Reported measurements

Researchers measured Mg2Al4Si5O18 (cordierite, mean of four bonds, tetrahedral Al site T11, for Al-O) and found that its bond length is 1.758 Å. When CaBe2P2O8 (P21/c, hurlbutite, Ca-O8, for Ca-O) is measured, the bond length is 2.47 Å. When Fe2Al4Si2O10(OH)4 (C2/c, chloritoid, for Si-O) is measured, the bond length is 1.63 Å. Researchers measured ThTi2O6 (C2/m, β, brannerite, shortest in distorted octahedron, for Ti-O) and found that its bond length is 1.83 Å. When Br2 (solid, intramolecular bond in solid, for Br-Br, 250 K) is measured, the bond length is 2.286 Å. When Se (R-3, rhombohedral Se6 (cyclohexaselenium), average within ring, for Se-Se, 293 K) is measured, the bond length is 2.356 Å. Researchers measured Ge (amorphous, film, sputtered at 425 K substrate temperature, for Ge-Ge) and found that its bond length is 2.47 Å. When Fe2SiO4 (Pnma, olivine (fayalite), M1 site, polyhedron mean, for Fe-O) is measured, the bond length is 2.157 Å. When CrSb2 (Pnnm, marcasite/loellingite type, four of the six cation-anion bonds, for Cr-Sb, 298 K) is measured, the bond length is 2.717 Å. Researchers measured SO3 (bridging oxygen within chain, chain-structure solid form, for S-O) and found that its bond length is 1.61 Å. When MnO2 (P42/mnm, pyrolusite, shortest, two of six bonds, for Mn-O) is measured, the bond length is 1.878 Å. Researchers measured CsCl (Pm-3m, CsCl type, for Cs-Cl) and found that its bond length is 3.56 Å. When K2OsF6 (for Os-F) is measured, the bond length is 1.927 Å. When CrF4 (ZrCl4 type, shortest of the inequivalent bonds, for Cr-F) is measured, the bond length is 1.677 Å. When Ir (fcc, for Ir-Ir) is measured, the bond length is 2.715 Å. Researchers measured Hf (close-packed hexagonal, for Hf-Hf, 298 K) and found that its bond length is 3.16 Å. When V5As2.74 (I4/mcm, W5Si3 type, shortest, in chains along c, for As-As) is measured, the bond length is 2.41 Å. Researchers measured Ni56Nb44 (amorphous, for Nb-Nb) and found that its bond length is 3.02 Å. When Ni4B3 (monoclinic mC28, shortest, B(2) site, for Ni-B) is measured, the bond length is 2.04 Å. Researchers measured BN (zincblende, for B-N) and found that its bond length is 1.57 Å. When Na2SO3 (P-3, for S-O) is measured, the bond length is 1.504 Å. When Mg3Al2Si3O12 (Ia-3d, garnet, octahedral Y site, for Al-O) is measured, the bond length is 1.887 Å. When V7O13 (mean in octahedron 2 (V3-V4), for V-O) is measured, the bond length is 1.959 Å. Researchers measured CaO (Fm-3m, NaCl type (B1), for Ca-O) and found that its bond length is 2.405 Å. When FeBO3 (R-3c, calcite type, for B-O) is measured, the bond length is 1.379 Å. When NbS2Cl2 (monoclinic, within discrete S2 groups, for S-S) is measured, the bond length is 2.03 Å. When KMg3(Si3Al)O10F2 (1M mica, mean of inner K-O bonds, for K-O) is measured, the bond length is 2.987 Å. When Ca (Im-3m, γ, bcc, high-temperature phase, stable above 1010 K, for Ca-Ca) is measured, the bond length is 3.88 Å. Researchers measured Hg2.86AsF6 (average spacing within mercury chains, for Hg-Hg) and found that its bond length is 2.64 Å. When TmP (Fm-3m, NaCl type (B1), for Tm-P) is measured, the bond length is 2.78 Å. Researchers measured Pt(NH3)4PtCl4 (Pt-Pt spacing along the stacking chain, for Pt-Pt) and found that its bond length is 3.25 Å. Researchers measured Pt3.4O4 (Pm-3n, NaxPt3O4 type, for Pt-O) and found that its bond length is 1.98 Å.